Q: What standard entropy has been measured for LiH (298.15 K)?
A: 20 J/(mol K).